Values from experiment

By experiment, one obtains for ZrSiO4 (at 589 nm, zircon, natural gem, golden-brown, Burma, greatest principal value) a refractive index of 1.992.
Measurements on Ca2MgSi2O7 (at 589 nm, akermanite, single value) yield a refractive index of 1.65.
By experiment, one obtains for Dy2O3 (at 589 nm, C-type) a refractive index of 1.974.
Measurements on KAlSi3O8 (at 589 nm, orthoclase, greatest principal value, 298 K) yield a refractive index of 1.526.
Measurements on Ni (at 775 nm) yield a refractive index of 2.37.
By experiment, one obtains for YF3 (film, at 600 nm) a refractive index of 1.5.
By experiment, one obtains for Na2B4O7(H2O)10 (at 589 nm, borax, least principal value, 298 K) a refractive index of 1.447.
Measurements on NH4H2AsO4 (at 546 nm, along c) yield a refractive index of 1.525.